Experimental results

Task: give the experimental result for TiO2 (P42/mnm, powder, rutile, 523 K).
Answer: unit cell a = 4.603 Å, c = 2.965 Å

Task: give the experimental result for Ni0.5Zn0.5Fe2O4 (Fd-3m, powder, spinel).
Answer: unit cell a = 8.395 Å

Q: What unit cell has been measured for SbSBr (orthorhombic)?
A: a = 8.2 Å, b = 9.7 Å, c = 4 Å.

Task: give the experimental result for Sr2MnMoO6 (monoclinic double perovskite).
Answer: unit cell a = 5.667 Å, b = 5.654 Å, c = 7.997 Å